When CdSe (P63mc, wurtzite, piezoelectrically stiffened, thickness-shear mode, in the basal plane) is measured, the transverse speed of sound is 1540 m/s.
Researchers measured LiNbO3 (R3c, along 163° Y) and found that its transverse speed of sound is 4480 m/s.
Researchers measured UPt3 (hexagonal, polarised along a, along 45 deg to c in b-c plane) and found that its transverse speed of sound is 1753 m/s.
Researchers measured Al (mean value) and found that its transverse speed of sound is 3080 m/s.
Researchers measured TiB2 (ceramic) and found that its transverse speed of sound is 7431 m/s.
Researchers measured TeO2 (slow shear wave, along [110]) and found that its transverse speed of sound is 616 m/s.
Researchers measured Nb (293 K) and found that its transverse speed of sound is 2092 m/s.
When Ni (unmagnetised, soft, 293 K) is measured, the transverse speed of sound is 2929 m/s.
Researchers measured K (Im-3m, bcc) and found that its transverse speed of sound is 1230 m/s.
When SiO2 (amorphous, film, vitreous silica, thermally oxidized Si, phonons near 100 GHz and above) is measured, the transverse speed of sound is 3700 m/s.
When Fe2O3 (R-3c, hematite, sample density 5.007 g/cm3) is measured, the transverse speed of sound is 4020 m/s.
Researchers measured CoSb3 (skutterudite, 298 K) and found that its transverse speed of sound is 2788 m/s.